Experimental results

| compound | unit cell, experimental |
|---|---|
| Nd0.025Ba1.95Na0.975Nb5O15 | a = 12.446 Å, c = 3.991 Å |
| Ti2Be17 (P63/mmc, Th2Ni17 type) | a = 7.36 Å, c = 7.3 Å |
| Cu2ZnSiSe4 (wurtz-stannite, 300 K) | a = 7.823 Å, b = 6.72 Å, c = 6.44 Å |
| Ga3Nb (I4/mmm, D022) | a = 3.79 Å, c = 8.731 Å |
| Mo2B5 (Mo2B5 type (hR7)) | a = 3.011 Å, c = 20.93 Å |
| SiU3 (I4/mcm, SiU3 type) | a = 6.03 Å, c = 8.7 Å |
| Tl2Ba1.8Sr0.2CaCu2O8 | a = 3.845 Å, c = 29.224 Å |
| Sr2CdGe2OS6 (tetragonal) | c = 6.18 Å |
| TiH1.53 (face-centred cubic) | a = 4.407 Å |
| MoAl12 (Im-3, WAl12 type) | a = 7.575 Å |
| Ni0.63Ge0.37 (P63/mmc, NiAs type) | c = 5.046 Å |
| Na2BeF4 (β, olivine type) | a = 4.89 Å, b = 10.9 Å, c = 6.56 Å |
| ThO2 (face-centred cubic) | a = 5.592 Å |
| BaZr(BO3)2 (powder, trigonal) | a = 5.167 Å, c = 33.913 Å |
| NpH2.15 (cubic, 300 K) | a = 5.348 Å |
| Ca2MnO4 (I4/mmm, powder, K2NiF4 type, along a, 298 K) | a = 3.672 Å |
| ThMn2Si2 (I4/mmm, ThCu2Si2 type, 600 K) | a = 4.043 Å, c = 10.527 Å |
| NaMnF4 (70 K) | a = 5.755 Å, b = 4.892 Å, c = 5.76 Å |
| Ba0.9Sr0.1Ti2O5 (polycrystal) | a = 16.874 Å, b = 3.928 Å, c = 9.394 Å |
| SrGeOS2 (orthorhombic) | b = 8.055 Å |
| Li10GeP2S12 (tetragonal, 100 K) | a = 8.652 Å, c = 12.582 Å |
| NiCrMnO4 (Fd-3m) | a = 8.27 Å |
| (Pb2FeS3)0.58NbS2 (orthorhombic misfit layer, Pb2FeS3 sublattice) | a = 5.773 Å |
| Cu2.1Fe0.9SnSe4 (tetragonal) | a = 5.69 Å, c = 11.32 Å |
| Sn0.25Pt0.75O2 (powder, orthorhombic CaCl2 type) | a = 4.531 Å, b = 4.603 Å, c = 3.162 Å |
| Cr2GeC (MAX phase) | a = 2.95 Å, c = 12.08 Å |
| BaSm2S4 (CaFe2O4 type, low-temperature modification) | a = 12.24 Å, b = 14.73 Å, c = 4.12 Å |
| Sn3SeI4 (tetragonal) | a = 8.455 Å, c = 15.87 Å |
| TbFe2B2 (I4/mmm, ThCr2Si2 type, 298 K) | a = 3.544 Å, c = 9.473 Å |
| FePO4(H2O)2 (strengite, Pcab setting) | a = 10.07 Å, b = 9.82 Å, c = 8.67 Å |
| LuH0.20 (300 K) | a = 3.525 Å, c = 5.608 Å |
| Ca3Be2Si3O10(OH)2 (P42/n, aminoffite) | a = 9.86 Å, c = 9.93 Å |